In the laboratory, Al63.5Cu24.5Fe12 (icosahedral quasicrystal) shows a density of 4363 kg/m³. According to lab measurements, Mn (I-43m, α, 293 K) has a density of 7470 kg/m³. In the laboratory, Al (673 K) shows a density of 2621 kg/m³. In the laboratory, SiO2 (amorphous, 300 K) shows a density of 2220 kg/m³.